Measurements on SmPO4 (ceramic, at microwave frequency) yield a static permittivity of 11.1.
Measurements on Mg0.95Ni0.05TiO3 (ceramic, microwave frequency) yield a static permittivity of 17.2.
By experiment, one obtains for BeO (at 10 GHz) a static permittivity of 6.7.
By experiment, one obtains for Bi6Zn2Nb4O21 (ceramic, orthorhombic, at 3.5 GHz, 298 K) a static permittivity of 80.
By experiment, one obtains for AlAs (F-43m, zincblende, low frequency) a static permittivity of 10.
By experiment, one obtains for SiO2 (amorphous, film, at 1 MHz, laser CVD film, N <4 at.%, C <2 at.%) a static permittivity of 4.
Measurements on As2Se3 (amorphous, at wavelength 10^8 um (about 3 MHz), 298 K) yield a static permittivity of 8.87.
By experiment, one obtains for ZnO (P63mc, wurtzite, along c) a static permittivity of 10.2.
Measurements on C (Fd-3m, diamond, DC field) yield a static permittivity of 5.7.
By experiment, one obtains for LiNbO3 (unclamped, congruent, doped 1.5 mol% ZrO2, along c, 298 K) a static permittivity of 33.3.
Measurements on CdSe (P63mc, wurtzite, constant stress, along a) yield a static permittivity of 9.7.
By experiment, one obtains for AlN (along c) a static permittivity of 8.5.
By experiment, one obtains for CsF (low temperature) a static permittivity of 7.27.
By experiment, one obtains for GaSb a static permittivity of 16.1.
Measurements on CuInSe2 (I-42d, chalcopyrite, in the basal plane) yield a static permittivity of 16.
Measurements on Zn2P2O7 (ceramic, α, microwave frequency, sintered at 875 C) yield a static permittivity of 7.5.
By experiment, one obtains for KF (Fm-3m, NaCl structure, 500 Hz to 20 MHz, 300 K) a static permittivity of 5.51.
Measurements on La2MgTiO6 (ceramic, microwave frequency, sol-gel) yield a static permittivity of 27.
By experiment, one obtains for K2SO4 (orthorhombic, static; macro axis, along b) a static permittivity of 5.08.
Measurements on Sr2La4Ti5O18 (ceramic, microwave frequency) yield a static permittivity of 39.2.
Measurements on InSb yield a static permittivity of 17.6.
By experiment, one obtains for CdSe (unclamped, at 10 kHz, in the basal plane, 298 K) a static permittivity of 9.7.
By experiment, one obtains for Ba3MgTa2O9 (ceramic, dry pressed, nearly bulk density) a static permittivity of 25.
By experiment, one obtains for LiTaO3 (along c) a static permittivity of 43.5.
By experiment, one obtains for MgAl2O4 (ceramic, spinel) a static permittivity of 9.19.
By experiment, one obtains for MnO (100 Hz to 10 MHz, 300 K) a static permittivity of 18.1.
By experiment, one obtains for Ba4Nd7Bi2.333Ti18O54 (ceramic, at microwave frequencies) a static permittivity of 94.6.
Measurements on BaMgF4 (clamped, eps33, along c) yield a static permittivity of 8.5.
By experiment, one obtains for Zr0.8Ti0.8Sn0.4O4 (ceramic, at 1 GHz, microstructure not optimised) a static permittivity of 35.8.
Measurements on MgF2 (hundreds of MHz to tens of GHz) yield a static permittivity of 5.1.
By experiment, one obtains for Bi2(Zn0.3333Ta0.6667)2O7 (ceramic, monoclinic) a static permittivity of 63.6.
Measurements on Zr0.8Sn0.2TiO4 (microwave range) yield a static permittivity of 38.